Laboratory data

Si (donor, singly ionized pair, for S pair) was studied experimentally, and its defect level below the conduction band equals 370.5 meV.
As measured, Si (donor, substitutional, isolated (below Mott concentration), for P) is found to have a defect level below the conduction band of 45 meV.
Al0.6Ga0.4As (lowest hydrogenic donor level, not the deep DX level; approximate, for Si) was studied experimentally, and its defect level below the conduction band equals 75 meV.